[experimental] KNbO3: unit cell = a = 5.695 Å, b = 3.974 Å, c = 5.721 Å
[experimental] PrCu4Al (P6/mmm, CaCu5 type): unit cell = a = 5.186 Å, c = 4.185 Å
[experimental] Cd4GeS6 (monoclinic): unit cell = c = 12.365 Å
[experimental] BaCo2Fe16O27 (W-type): unit cell = c = 32.84 Å
[experimental] Li2NH (Fm-3m, antifluorite structure): unit cell = a = 5.05 Å
[experimental] Pb2Rh3S2 (R-3m, rhodplumsite): unit cell = a = 5.73 Å
[experimental] CuFe2O4 (Fd-3m, cubic spinel): unit cell = a = 8.37 Å
[experimental] In (I4/mmm, A6, four-atom face-centred tetragonal cell): unit cell = a = 4.6 Å, c = 4.95 Å
[experimental] SnS (herzenbergite): unit cell = a = 3.98 Å, b = 4.33 Å, c = 11.18 Å
[experimental] Fe2MnC (orthorhombic): unit cell = a = 4.5 Å, b = 5.04 Å, c = 6.73 Å
[experimental] CeC2: unit cell = a = 3.878 Å, c = 6.488 Å
[experimental] H2O (P63/mmc, ice Ih, 160 K): unit cell = a = 4.502 Å, c = 7.33 Å